{"formula": "U (α, along c, 298 K)", "source": "experimental", "linear thermal expansion coefficient [10⁻⁶/K]": 18.7}
{"formula": "SiC (1500 K)", "source": "experimental", "linear thermal expansion coefficient [10⁻⁶/K]": 6.1}
{"formula": "Al2O3 (R-3c, corundum, mean coefficient on heating, labelled alpha-1000; bulk linear, not along one axis)", "source": "experimental", "linear thermal expansion coefficient [10⁻⁶/K]": 8.1}
{"formula": "H2O (ice, 273 K)", "source": "experimental", "linear thermal expansion coefficient [10⁻⁶/K]": 52.7}
{"formula": "AlN (ceramic, sintered with yttria, >98.5% purity, 298 to 673 K)", "source": "experimental", "linear thermal expansion coefficient [10⁻⁶/K]": 4.3}
{"formula": "Ni0.47Cu0.53 (constantan, 45 wt% Ni)", "source": "experimental", "linear thermal expansion coefficient [10⁻⁶/K]": 15}
{"formula": "Si3N4 (ceramic, pressureless sintered, density 3.15 g/cm3, 298 to 1473 K)", "source": "experimental", "linear thermal expansion coefficient [10⁻⁶/K]": 3.2}
{"formula": "Si (cubic, 300 K)", "source": "experimental", "linear thermal expansion coefficient [10⁻⁶/K]": 2.56}